## SiC (SiC phase in silicon-infiltrated SiC)
Measured results
Vickers hardness: 26 GPa

## ZnO
Measured results
Vickers hardness: 2 GPa

## TiO2 (film, brookite, plasma-sprayed coating, 500 g load)
Measured results
Vickers hardness: 5.75 GPa

## Mo2C (β, hexagonal)
Measured results
Vickers hardness: 15 GPa

## B (R-3m, β (rhombohedral))
Measured results
Vickers hardness: 45 GPa

## Al2O3 (rhombohedral, 293 K)
Measured results
Vickers hardness: 18.73 GPa

## TiC0.96 (Fm-3m, B1 (NaCl), prepared by gas carburization of metal, 300 K)
Measured results
Vickers hardness: 27.9 GPa

## MoSi2 (I4/mmm, polycrystal, C11b, hot-pressed at 1700 C, grain size 18.4 um)
Measured results
Vickers hardness: 9.07 GPa

## Ag0.43Pb18Sb1.2Te20 (polycrystal, hot-pressed)
Measured results
Vickers hardness: 0.92 GPa

## TiAl (polycrystal, nanocrystalline, maximum at 17 nm grain size, 243 K)
Measured results
Vickers hardness: 18 GPa

## TiO2 (film, mixed rutile and anatase, film on Si, substrate-corrected, annealed 500 C with two-step ramp)
Measured results
Vickers hardness: 18.09 GPa

## KCl (forged, 298 K)
Measured results
Vickers hardness: 0.15 GPa

## MgAl2O4 (Fd-3m, ceramic, spinel)
Measured results
Vickers hardness: 16 GPa

## La (P63/mmc, α, as cast, 298 K)
Measured results
Vickers hardness: 0.36 GPa

## Ti2SC (polycrystal, hot-pressed, average over 2 to 300 N, about 6 vol% anatase impurity)
Measured results
Vickers hardness: 8 GPa

## Al2O3 (ceramic, porosity below 2%)
Measured results
Vickers hardness: 15 GPa

## WC (polycrystal, nanocrystalline, consolidated mechanically milled powder)
Measured results
Vickers hardness: 23 GPa

## TiC0.94 (Fm-3m, (100) face, B1, annealed at 2273 K for 2 h, load 0.1-0.2 kg)
Measured results
Vickers hardness: 25.8 GPa

## CuAl2 (I4/mcm, C16)
Measured results
Vickers hardness: 3.24 GPa

## Ti2AlC0.5N0.5 (polycrystal, 10 N load, 298 K)
Measured results
Vickers hardness: 5.5 GPa

## InP (F-43m, sphalerite, 50 g load)
Measured results
Vickers hardness: 4.35 GPa

## Co65Ti20W15 (amorphous, spark plasma sintered, 99.6% dense)
Measured results
Vickers hardness: 8.7 GPa

## CaF2 (Fm-3m, fluorite)
Measured results
Vickers hardness: 2 GPa

## Ti3SiC2 (ceramic)
Measured results
Vickers hardness: 5 GPa